Experimental results

Measurements on Mo (polycrystal, as rolled) yield a Young's modulus of 317 GPa. Measurements on Gd60Ni15Al25 (amorphous, metallic glass) yield a Young's modulus of 64 GPa. By experiment, one obtains for LiBr (from cubic elastic compliance, 1/s11, along [100]) a Young's modulus of 27.2 GPa. Measurements on Al70Pd24Mn6 (icosahedral quasicrystal, 298 K) yield a Young's modulus of 182 GPa. By experiment, one obtains for Fe (whisker, tensile along whisker axis) a Young's modulus of 200 GPa. By experiment, one obtains for Ni (whisker) a Young's modulus of 210 GPa. Measurements on InP (F-43m, zincblende, from measured elastic constants, along [001], 300 K) yield a Young's modulus of 61.06 GPa. By experiment, one obtains for Be (polycrystal, annealed extrusion) a Young's modulus of 303 GPa.